Measured properties

By experiment, one obtains for KPb(UO2)7O5(OH)7(H2O)8 (P21/c, at 589 nm, gauthierite, greatest principal value) a refractive index of 1.825.
Measurements on Ge (film, at 5000 nm, 298 K) yield a refractive index of 4.3.
Measurements on Ag3AsS3 (at 1152 nm, proustite, in the basal plane) yield a refractive index of 2.8028.
By experiment, one obtains for Ca5(PO4)3F (at 589 nm, apatite, mean of ordinary and extraordinary indices) a refractive index of 1.637.
By experiment, one obtains for PbAl2(CO3)2(OH)4(H2O) (Pnma, at 589 nm, dundasite, greatest principal value) a refractive index of 1.742.
Measurements on Ca3Cr2(SiO4)3 (Ia-3d, at 589 nm, garnet, ideal end-member composition) yield a refractive index of 1.86.
Measurements on HFeO2 (at 589 nm, goethite, middle principal value) yield a refractive index of 2.393.
By experiment, one obtains for RbTiOPO4 (at 577 nm, least principal value, 298 K) a refractive index of 1.7981.
Measurements on (PbO)3PbSO4(H2O) (powder) yield a refractive index of 2.1.
By experiment, one obtains for KBr a refractive index of 1.54.
Measurements on CsBr (at 589 nm, cubic, 298 K) yield a refractive index of 1.6974.
By experiment, one obtains for Fe2O3 (at 589 nm, haematite, mean of highest and lowest indices) a refractive index of 3.
By experiment, one obtains for Ca3Al2(SiO4)3 (at 671 nm, grossular, natural mineral) a refractive index of 1.7428.
By experiment, one obtains for InSb (at 14000 nm) a refractive index of 3.904.
By experiment, one obtains for CdO (film, at 589 nm) a refractive index of 2.06.
Measurements on BaCO3 (at 589 nm, rhombic, greatest principal value) yield a refractive index of 1.677.
Measurements on Pb4Zn2(SO4)(SiO4)(Si2O7) (at 589 nm, queitite, greatest principal value) yield a refractive index of 1.903.
Measurements on Ca2ZnSi2O7 (at 589 nm, least principal value) yield a refractive index of 1.6618.
Measurements on PbCrO4 (at 589 nm, crocoite, single value listed) yield a refractive index of 2.4.
Measurements on BN (F-43m, zincblende) yield a refractive index of 2.1.
By experiment, one obtains for FeSO4(H2O)5 (at 589 nm, siderotile, single value listed for a triclinic crystal) a refractive index of 1.536.
By experiment, one obtains for Bi2O3 (at 580 nm, thin-film databook value) a refractive index of 2.48.
Measurements on Rb2Mn2(SO4)3 (langbeinite, 450 to 650 nm) yield a refractive index of 1.6.
Measurements on Nd0.1Gd0.9Al3(BO3)4 (at 656.3 nm, along c) yield a refractive index of 1.7099.